For thallium monosulfide (TlS), the gap is about 0.9 eV.

What is the gap of copper thiochromite? It has none, as it is a metal.